KH2PO4 (at 213.856 nm, relative to air, along c, 298 K) by measurement -> refractive index 1.5461
SnO2 (P42/mnm, at 589 nm, cassiterite, in the basal plane) by measurement -> refractive index 2.006
Pb2OSO4 (at 589 nm, least principal value) by measurement -> refractive index 1.928
Mg(UO2)2(AsO4)2(H2O)12 (P42/n, at 589 nm, novacekite I, anomalously biaxial, least principal value) by measurement -> refractive index 1.54